As measured, MoC is found to have a microindentation hardness of 15 GPa. Al7Cu4Ni (1-h indentation hold, 573 K) was studied experimentally, and its microindentation hardness equals 5.8 GPa. As measured, VO2 (load 0.29 N, 364 K) is found to have a microindentation hardness of 6.41 GPa. Nb3B4 (load 0.3 N, 298 K) was studied experimentally, and its microindentation hardness equals 22.5 GPa. HfB2 (load 1.6 N, 298 K) was studied experimentally, and its microindentation hardness equals 23.5 GPa. TiB2 (load 1 N, 298 K) was studied experimentally, and its microindentation hardness equals 25.5 GPa. CoSi2 (load 0.2 N, 1273 K) was studied experimentally, and its microindentation hardness equals 0.77 GPa. As measured, CdSiP2 (chalcopyrite) is found to have a microindentation hardness of 10.5 GPa. CrN (cubic, 298 K) was studied experimentally, and its microindentation hardness equals 13 GPa. As measured, W2C (ceramic) is found to have a microindentation hardness of 27 GPa. As measured, B4C is found to have a microindentation hardness of 35 GPa. Ti5Si3 (hexagonal) was studied experimentally, and its microindentation hardness equals 9.86 GPa. YbB6 (load 1 N, 298 K) was studied experimentally, and its microindentation hardness equals 26.1 GPa. Y3Al5O12 (Ia-3d, ceramic, garnet, load 2 N, fine-grained, near full density) was studied experimentally, and its microindentation hardness equals 18 GPa. SiC (ceramic) was studied experimentally, and its microindentation hardness equals 27 GPa. As measured, Ru11B8 (298 K) is found to have a microindentation hardness of 12.8 GPa.